Measured properties

By experiment, one obtains for AlF3 (at 500 nm) a refractive index of 1.35. Measurements on BaSO4 (single value) yield a refractive index of 1.637. Measurements on MgS (long-wavelength limit, n infinity) yield a refractive index of 2.084. Measurements on Y3Al5O12 (at 589 nm, garnet) yield a refractive index of 1.834. By experiment, one obtains for LiAlSiO4 (at 589 nm, low eucryptite, trigonal, along c) a refractive index of 1.587. Measurements on NaAl(SO4)2(H2O)12 (Pa-3, at 656 nm, soda alum) yield a refractive index of 1.4365. By experiment, one obtains for BeAl2O4 (chrysoberyl, mean over polarisations) a refractive index of 1.74. By experiment, one obtains for Ge (at 25000 nm) a refractive index of 4. Measurements on As2Se3 (amorphous, at 2000 nm) yield a refractive index of 2.8082. Measurements on NdSF (tetragonal, PbFCl type, least principal value) yield a refractive index of 2.04. By experiment, one obtains for NaAl3(PO4)2(OH)4 (at 589 nm, brazilianite, single listed value) a refractive index of 1.61. By experiment, one obtains for MnFe2(PO4)2(OH)2(H2O)8 (P21/c, at 589 nm, pseudolaueite, greatest principal value) a refractive index of 1.686. By experiment, one obtains for ZrO2 (at 5135 nm, cubic, yttria-stabilised cubic zirconia, 298 K) a refractive index of 2.0066. By experiment, one obtains for Na6K4(SO4)5 (at 589 nm, aphthitalite, in the basal plane) a refractive index of 1.487. Measurements on FeCO3 (at 589 nm, siderite, in the basal plane) yield a refractive index of 1.88. Measurements on Ca0.73Mg1.27Si2O6 (at 589 nm, clinopyroxene, least principal value) yield a refractive index of 1.66.